Laboratory data

## NaBr (Fm-3m, NaCl structure, 200 K)
Experimental results
static permittivity: 6.11

## Al6Si2O13 (ceramic, mullite, at 1 MHz)
Experimental results
static permittivity: 6.8

## CdS (P63mc, wurtzite, in the basal plane, 298 K)
Experimental results
static permittivity: 9.3

## Ca0.4Sm0.4TiO3 (ceramic, at microwave frequency)
Experimental results
static permittivity: 95

## Na0.5K0.5NbO3 (ceramic, poled ceramic, constant stress, along perpendicular to poling direction)
Experimental results
static permittivity: 600

## Si3N4 (amorphous, film)
Experimental results
static permittivity: 7

## CaF2 (Fm-3m, fluorite, static or low frequency)
Experimental results
static permittivity: 6.8

## AgInSe2 (along c, 300 K)
Experimental results
static permittivity: 10.73

## Ag3AsS3 (proustite, constant strain, along c)
Experimental results
static permittivity: 18

## CoNb2O6 (ceramic, at 6.7 GHz)
Experimental results
static permittivity: 22

## Ca5Nb0.5Ta1.5TiO12 (ceramic, microwave frequency)
Experimental results
static permittivity: 40

## CdS (hexagonal (6mm), in the basal plane)
Experimental results
static permittivity: 9.35

## PbSe (from measured phonon frequencies via Lyddane-Sachs-Teller relation, 298 K)
Experimental results
static permittivity: 250

## La0.1Li0.1NaBa1.8Nb5O15 (orthorhombic tungsten bronze, along a, 298 K)
Experimental results
static permittivity: 350

## C (Fd-3m, diamond, at 100 MHz, 290 to 295 K)
Experimental results
static permittivity: 5.5

## LiNbO3 (clamped, along 36° rotated Y)
Experimental results
static permittivity: 39